Experimental results

| formula | Néel temperature [K], measured |
|---|---|
| La1.96Y0.04CuO4 (powder, approximate, from NMR line broadening) | 200 |
| MnBi2Te4 (exfoliated flake, 4 septuple layers thick) | 21 |
| LiCu2O2 (lower transition, AF1 to AF2 phase) | 23 |
| MnO (uniaxial stress of 200 bar along [111]) | 118.5 |